Experimental results

composition	magnetic order (measured)
UPt3 (extremely small ordered moment)	antiferromagnetic
Lu2V2O7 (Fd-3m, pyrochlore)	ferromagnetic
La0.7Ca0.3MnO3 (20 K)	ferromagnetic
FeTiO3 (R-3, ilmenite, ferromagnetic layers stacked antiferromagnetically)	antiferromagnetic